Values from experiment

When Li (Im-3m, film, (111) face, bcc, deposited on W(111), face not verified) is measured, the work function is 2.89 eV. When W (bulk metal) is measured, the work function is 4.5 eV. When Re (P63/mmc, hcp) is measured, the work function is 5 eV. Researchers measured Y2O3 (effective thermionic work function at T, 1900 K) and found that its work function is 3.16 eV. Researchers measured K and found that its work function is 2.25 eV. When Cu2O (film, polycrystalline) is measured, the work function is 4.9 eV. When Fe (polycrystal, β, high-temperature phase) is measured, the work function is 4.62 eV. When LaB6 ((100) face, clean, 298 K) is measured, the work function is 2.3 eV. Researchers measured YB6 (apparent (Richardson) work function) and found that its work function is 2.2 eV. When Cd is measured, the work function is 3.9 eV. When Pt (STM tip) is measured, the work function is 5.7 eV. Researchers measured SnO2 (film, F-doped (FTO), degenerate n-type, typical value) and found that its work function is 4.9 eV. Researchers measured W and found that its work function is 4.56 eV. Researchers measured PrB6 (film, coating on metal, extrapolated to 0 K from linear high-temperature fit) and found that its work function is 3.46 eV. When V (Im-3m, bcc) is measured, the work function is 4.09 eV. Researchers measured C (graphene, approximate value) and found that its work function is 4.5 eV. Researchers measured Mo (Im-3m, (110) face, bcc) and found that its work function is 4.9 eV. Researchers measured BeO (effective thermionic work function at T, 1400 K) and found that its work function is 3.8 eV. When W ((211) face, 300 K) is measured, the work function is 4.71 eV. When Fe (Im-3m, (100) face, α, electropolished, cleaned by argon ion bombardment and annealing) is measured, the work function is 4.67 eV. When Y2O3 (effective work function at T, 1900 K) is measured, the work function is 3.16 eV. Researchers measured LaB6 (film, coating on Ta, activated by heating) and found that its work function is 2.67 eV. When Ga is measured, the work function is 3.96 eV. When W ((110) face, bcc) is measured, the work function is 5.25 eV. Researchers measured C (graphite, freshly cleaved HOPG, used as calibration reference) and found that its work function is 4.65 eV. Researchers measured Ta (Im-3m, (100) face, bcc) and found that its work function is 4.1 eV. When Cu ((110) face, fcc) is measured, the work function is 4.48 eV. When W (polycrystal, recommended value, well-aged polycrystal, 300 K) is measured, the work function is 4.545 eV. Researchers measured Ba3Tm4O9 (thermionic, 1300 K) and found that its work function is 2.37 eV. When W ((111) face) is measured, the work function is 4.47 eV. When Si ((100) face, n+-doped, clean 2x1 reconstructed surface, Fermi level pinned at midgap) is measured, the work function is 4.7 eV. Researchers measured Al and found that its work function is 4.04 eV.